Pt0.552Rh0.448 (polycrystal, annealed, composition converted from wt%, 293 K) | measured | resistivity 19.4 μΩ cm
Zr (273 K) | measured | resistivity 40.5 μΩ cm
Cu0.9892Ni0.0108 (350 K) | measured | resistivity 3.27 μΩ cm
Cu0.683Ni0.317 (alloy, composition converted from wt%, 100 K) | measured | resistivity 35.73 μΩ cm
CeB6 (ceramic, hot-pressed, extrapolated to zero porosity, 298 K) | measured | resistivity 29.4 μΩ cm
Ti (P63/mmc, hcp, sample with 0.0306 uohm cm at 4 K, 273 K) | measured | resistivity 42.67 μΩ cm
Re (293 K) | measured | resistivity 19.14 μΩ cm
Ni3Al (polycrystal, annealed, residual resistivity 1.64 uohm cm, 300 K) | measured | resistivity 32.7 μΩ cm